compound & method & unit cell \\
\hline
ThO (face-centred cubic) & experiment & a = 5.3 Å \\
Hg0.8Re0.2Ba2Ca2Cu3O8 (powder, 1223, nominal composition, oxygen content 8+x not determined) & experiment & a = 3.86 Å, c = 15.69 Å \\
CeBrH0.97 (R-3m, ZrCl type) & experiment & a = 4.07 Å, c = 29.41 Å \\
Dy6Ni1.8Ga2.2 (I4/mcm, Y3Rh2 type) & experiment & a = 11.66 Å, c = 24.93 Å \\
Ca (Fm-3m, fcc, 298 K) & experiment & a = 5.57 Å \\
SrFCl (P4/nmm, PbFCl type) & experiment & c = 6.96 Å \\
TiO2 (anatase) & experiment & a = 3.8 Å, c = 9.5 Å \\
GdFe0.75Mo0.25O3 (orthorhombic) & experiment & a = 5.37 Å, b = 5.65 Å, c = 7.71 Å \\
Zn0.9814Mn0.0186S (P63mc, wurtzite, annealed at 1200 C) & experiment & a = 3.83 Å, c = 6.26 Å \\
Mg6Fe2(OH)16CO3(H2O)4 (pyroaurite) & experiment & a = 6.19 Å, c = 46.54 Å \\
GdRh2 (Fd-3m, MgCu2 type) & experiment & a = 7.53 Å \\
RbClO4 (high temperature form) & experiment & a = 7.7 Å \\
Na (Im-3m, bcc, 80 K) & experiment & a = 4.25 Å \\
Fe2Si (P-3m1, hexagonal) & experiment & a = 4.05 Å \\
GdCl3 (hexagonal) & experiment & a = 7.36 Å, c = 4.11 Å \\
GdSi2 (α-GdSi2 type) & experiment & a = 4.09 Å, b = 4.01 Å, c = 13.44 Å \\